{"formula": "DyRh1.1Sn3.6 (cubic, approximate composition)", "source": "lab-measured", "unit cell": "a = 13.75 Å"}
{"formula": "UCo5.3 (rhombohedral)", "source": "lab-measured", "unit cell": "a = 4.76 Å, c = 36.49 Å"}
{"formula": "Al(NO3)3(H2O)9 (monoclinic)", "source": "lab-measured", "unit cell": "c = 10.907 Å"}
{"formula": "Ce2NiB9.7 (298 K)", "source": "lab-measured", "unit cell": "a = 5.649 Å, b = 11.244 Å, c = 4.199 Å"}
{"formula": "Mo (cubic)", "source": "lab-measured", "unit cell": "a = 3.15 Å"}
{"formula": "CoSO4(H2O)4 (aplowite)", "source": "lab-measured", "unit cell": "a = 5.94 Å, b = 13.56 Å, c = 7.9 Å"}
{"formula": "Al70.2Ni15.1Co14.7 (decagonal quasicrystal, type I superstructure, period along tenfold axis, rounded, along c)", "source": "lab-measured", "unit cell": "c = 8 Å"}
{"formula": "KMg3AlSi3O10(OH)2 (phlogopite-1M, 298 K)", "source": "lab-measured", "unit cell": "a = 5.33 Å, b = 9.23 Å, c = 10.26 Å"}
{"formula": "K3Na(CrO4)2 (P-3m1)", "source": "lab-measured", "unit cell": "a = 5.858 Å, c = 7.523 Å"}
{"formula": "RbC16 (KC16 type)", "source": "lab-measured", "unit cell": "a = 4.94 Å, c = 17.95 Å"}
{"formula": "Cs3V2Br9 (P63/mmc)", "source": "lab-measured", "unit cell": "a = 7.52 Å, c = 18.63 Å"}
{"formula": "BaFe12O19 (P63/mmc, magnetoplumbite, M, 298 K)", "source": "lab-measured", "unit cell": "a = 5.9 Å, c = 23.2 Å"}
{"formula": "CuCr2Te4 (Fd-3m, spinel, normal spinel)", "source": "lab-measured", "unit cell": "a = 11.051 Å"}
{"formula": "FeS (P63/mmc, troilite, synthetic)", "source": "lab-measured", "unit cell": "a = 5.958 Å, c = 11.74 Å"}
{"formula": "Al6Si2O13 (mullite)", "source": "lab-measured", "unit cell": "a = 7.5 Å, b = 7.65 Å"}
{"formula": "NiCd5 (P-43m, NiCd5 type, primitive cubic gamma)", "source": "lab-measured", "unit cell": "a = 9.788 Å"}
{"formula": "NaAlSi3O8 (high albite, triclinic, C-1 setting)", "source": "lab-measured", "unit cell": "a = 8.161 Å, b = 12.875 Å, c = 7.11 Å"}
{"formula": "Na2B4O5(OH)4(H2O)8 (borax)", "source": "lab-measured", "unit cell": "a = 11.879 Å, b = 10.644 Å, c = 12.201 Å"}
{"formula": "PuOI (P4/nmm, PbFCl type)", "source": "lab-measured", "unit cell": "a = 4.03 Å, c = 9.15 Å"}
{"formula": "Ge2Sb2Te5 (P-3m1, film, hexagonal)", "source": "lab-measured", "unit cell": "a = 4.22 Å, c = 17.18 Å"}
{"formula": "InYbSe3 (orthorhombic)", "source": "lab-measured", "unit cell": "a = 11.28 Å, b = 8.12 Å, c = 23.84 Å"}
{"formula": "Zn (P63/mmc, hcp)", "source": "lab-measured", "unit cell": "a = 2.66 Å, c = 4.937 Å"}
{"formula": "Mg2GeSe4 (orthorhombic)", "source": "lab-measured", "unit cell": "a = 13.5 Å, b = 7.851 Å, c = 6.366 Å"}
{"formula": "GdNi1.1Ga2.9 (I4/mmm, BaAl4 type)", "source": "lab-measured", "unit cell": "a = 4.165 Å, c = 9.94 Å"}
{"formula": "K2PaF7", "source": "lab-measured", "unit cell": "a = 13.76 Å, b = 6.742 Å, c = 8.145 Å"}
{"formula": "LaMo7.70O14", "source": "lab-measured", "unit cell": "a = 11.171 Å, b = 9.985 Å, c = 9.196 Å"}
{"formula": "CrOBr (300 K)", "source": "lab-measured", "unit cell": "a = 3.861 Å, b = 8.191 Å, c = 3.23 Å"}
{"formula": "Mo15Se19 (P63/m, α)", "source": "lab-measured", "unit cell": "a = 9.47 Å, c = 19.63 Å"}
{"formula": "Cs4Ge2Se6 (monoclinic)", "source": "lab-measured", "unit cell": "a = 14.252 Å, b = 7.4 Å, c = 10.335 Å"}
{"formula": "Ba2MgUO6 (Fm-3m)", "source": "lab-measured", "unit cell": "a = 8.379 Å"}
{"formula": "EuBa2Cu3O7", "source": "lab-measured", "unit cell": "a = 3.85 Å, b = 3.88 Å, c = 11.77 Å"}
{"formula": "V3Pd (Pm-3n, Cr3Si type)", "source": "lab-measured", "unit cell": "a = 4.816 Å"}